Researchers measured Cu (Fm-3m, fcc) and found that its shear modulus is 46.8 GPa.
Researchers measured Ru and found that its shear modulus is 172.6 GPa.
When GeSe2 (amorphous) is measured, the shear modulus is 10 GPa.
Researchers measured Ga (273 K) and found that its shear modulus is 37.5 GPa.
Researchers measured Er (hcp) and found that its shear modulus is 28.3 GPa.
Researchers measured Pb (Fm-3m, fcc) and found that its shear modulus is 5.59 GPa.
Researchers measured Cu (polycrystal, wire softened by heating and quenching) and found that its shear modulus is 45.45 GPa.
When Al2O3 (ceramic, 99.9% purity, about 99% dense) is measured, the shear modulus is 158.7 GPa.
When Bi12GeO20 is measured, the shear modulus is 32 GPa.
Researchers measured Rb (Im-3m, bcc, 298 K) and found that its shear modulus is 0.91 GPa.
When Mg2SiO4 (forsterite (α), 298 K) is measured, the shear modulus is 79 GPa.
Researchers measured Al (typical value) and found that its shear modulus is 27 GPa.
When Al2SiO5 (andalusite, Voigt-Reuss-Hill average, 298 K) is measured, the shear modulus is 99.1 GPa.
When InAs (single-crystal shear modulus equal to (C11-C12)/2, not polycrystal average, 300 K) is measured, the shear modulus is 19 GPa.
Researchers measured Ti (approximate) and found that its shear modulus is 43 GPa.
Researchers measured CaCO3 (Pnma, aragonite) and found that its shear modulus is 39 GPa.
When Ti (polycrystal, hcp) is measured, the shear modulus is 43.4 GPa.
Researchers measured Pt (averaged experimental value referred to 0 K, 0 K) and found that its shear modulus is 57.47 GPa.
Researchers measured Mg (polycrystal, average value, also for its alloys) and found that its shear modulus is 16.6 GPa.
Researchers measured Ni (wire, 273 K) and found that its shear modulus is 78.5 GPa.
When Ir (294 K) is measured, the shear modulus is 230 GPa.
When SiO2 (polycrystal, trigonal, polycrystal average from single-crystal data, 293 K) is measured, the shear modulus is 44 GPa.
When Zr0.92Y0.16O2.08 (Fm-3m, fluorite, Hill average of single-crystal elastic constants, 298 K) is measured, the shear modulus is 84.1 GPa.
When VN (Fm-3m, NaCl type) is measured, the shear modulus is 142 GPa.